CdGa2S4 possesses a band gap of about 3.44 eV. SnS exhibits a band gap of about 1.08 eV.